Measured properties

compound & method & thermal conductivity [W/(cm K)] \\
\hline
HfO2 (specimen density and purity not reported, 558.2 K) & experiment & 0.0172 \\